Experiments find that NiO (nonstoichiometric Ni1-xO) has a melting point of 1960 °C.
Experiment gives ScI3 (R-3, FeCl3 type) a melting point of 953 °C.